Laboratory data

| compound | bond length [Å], measured |
|---|---|
| Na2UO4 (β, shortest bond, in uranyl group, for U-O) | 1.93 |
| Ag8GeS6 (Pna21, argyrodite, mean in GeS4 tetrahedra, for Ge-S) | 2.212 |
| CsCl (for Cs-Cl, 298 K) | 3.559 |
| Fe2SiO4 (Fd-3m, spinel, for Fe-O, 658 K) | 2.145 |
| HI3O8 (average, in HIO3 unit, for I-O) | 1.8 |
| NiAs (NiAs type, for Ni-As) | 2.428 |
| CoP (orthorhombic, for Co-P) | 2.3 |
| C (graphite, for C-C) | 1.4 |
| TlI (shortest of several unequal bonds, for Tl-I) | 3.34 |
| ZrSiO4 (I41/amd, zircon, shorter set of four Zr-O bonds in 8-fold coordination, for Zr-O) | 2.131 |
| SO2 (Aea2, for S-O) | 1.43 |
| O(HgI)2(HgOH)ClO4 (central oxonium O to Hg of HgI, for Hg-O) | 2.05 |
| BaO (octahedral Ba, 6 O, for Ba-O) | 2.76 |
| CsCl (Pm-3m, CsCl type, for Cs-Cl) | 3.56 |
| K2NbOF5 (bond trans to the multiply bonded O or N, for Nb-F) | 2.06 |
| K2SrCu(NO2)6 (intermediate bond of Jahn-Teller elongated octahedron, for Cu-N) | 2.041 |
| CuInSe2 (I-42d, chalcopyrite, for Cu-Se) | 2.424 |
| K2CuCl4(H2O)2 (P42/mnm, for O-H) | 0.955 |
| CsI3 (Pnma, shorter bond, I(1)-I(2), for I-I) | 2.83 |
| Cr2F5 (shortest bond at the Cr(II) site, for Cr-F) | 1.955 |
| Pd84Si16 (amorphous, mean pair distance in metallic glass, for Si-Pd) | 2.4 |
| SrCu2(BO3)2 (Cu-Cu distance within a magnetic dimer, for Cu-Cu) | 2.905 |
| LiAlSiO4 (β-eucryptite, mean, tetrahedral Al2 site, for Al-O) | 1.713 |
| CuF2 (for Cu-F) | 1.91 |
| KSb (for K-Sb) | 3.64 |
| Na3KAl4Si4O16 (nepheline, eight-fold coordinated site, for Na-O) | 2.65 |
| LaOF (Fm-3m, α, O and F disordered on same site, for La-O) | 2.492 |
| S (β-S (monoclinic S8), for S-S) | 2.06 |
| OsP2 (Pnnm, marcasite/loellingite type, for P-P, 298 K) | 2.248 |
| V2O5 (shorter of the listed distances for this pair, for V-O) | 1.577 |
| TiO2 (rutile type, the other two bonds of the octahedron, for Ti-O) | 1.98 |
| Gd (close-packed hexagonal, for Gd-Gd, 298 K) | 3.56 |